Values from experiment

Li0.9Mo6O17 was studied experimentally, and its unit cell equals a = 9.499 Å, b = 5.523 Å, c = 12.762 Å.

As measured, SiO2 (tridymite, hexagonal) is found to have a unit cell of a = 5.046 Å, c = 8.256 Å.

Na3RbHg2Ge2S8 (orthorhombic) was studied experimentally, and its unit cell equals a = 13.157 Å, b = 6.563 Å, c = 18.08 Å.

As measured, AlOOH (diaspore (α)) is found to have a unit cell of a = 4.41 Å, b = 9.4 Å, c = 2.84 Å.

Pb2.3Mo15Se19 (hexagonal) was studied experimentally, and its unit cell equals a = 9.611 Å, c = 19.59 Å.

K2NaAlF6 (Fm-3m, cubic Fm3m elpasolite) was studied experimentally, and its unit cell equals a = 8.119 Å.

As measured, UN (Fm-3m, rock salt) is found to have a unit cell of a = 4.89 Å.

KO2 was studied experimentally, and its unit cell equals a = 5.71 Å, c = 6.76 Å.

SiC (alpha, wurtzite, 300 K) was studied experimentally, and its unit cell equals a = 3.08 Å.

As measured, Ge2Sb2Te5 (HCP) is found to have a unit cell of a = 4.22 Å, c = 17.17 Å.

Ca3La2Sn3S12 (hexagonal) was studied experimentally, and its unit cell equals a = 11.6 Å, c = 3.941 Å.

NH4Bi(CrO4)(Cr2O7)(H2O) was studied experimentally, and its unit cell equals a = 6.916 Å, b = 7.249 Å, c = 10.798 Å.